Values from experiment

Measurements on Ba2PbO4 (tetragonal, longer of two Pb-O distances, for Pb-O) yield a bond length of 2.15 Å. By experiment, one obtains for Mg3Al2Si3O12 (Ia-3d, pyrope garnet, octahedral site, for Al-O) a bond length of 1.887 Å. By experiment, one obtains for RbH2PO4 (for O-H) a bond length of 1.061 Å. Measurements on Mn2SiO4 (tephroite (olivine), mean of six, M2 site, for Mn-O) yield a bond length of 2.227 Å.